Experimental results

- NiO (298 K): standard entropy (measured) 38 J/(mol K)
- FeTi: standard entropy (measured) 53 J/(mol K)
- ZnCO3 (trigonal): standard entropy (measured) 82 J/(mol K)
- ThO2 (298.15 K): standard entropy (measured) 65 J/(mol K)
- MoO2 (monoclinic, 298 K): standard entropy (measured) 50 J/(mol K)
- Cu (298 K): standard entropy (measured) 33 J/(mol K)
- K2Si4O9 (β, 298 K): standard entropy (measured) 266 J/(mol K)
- AlF3 (298 K): standard entropy (measured) 66 J/(mol K)
- WCl4 (rhombohedral, 298 K): standard entropy (measured) 198 J/(mol K)
- Ir (298.15 K): standard entropy (measured) 35 J/(mol K)
- Gd2O3 (298.15 K): standard entropy (measured) 151 J/(mol K)
- HfCl4 (298 K): standard entropy (measured) 191 J/(mol K)
- CaCO3 (R-3c, calcite, assessed for consistency with phase equilibria, 298 K): standard entropy (measured) 92 J/(mol K)
- Ag2CrO4: standard entropy (measured) 218 J/(mol K)
- K2O (crIII, 298.15 K): standard entropy (measured) 96 J/(mol K)
- U (298 K): standard entropy (measured) 50 J/(mol K)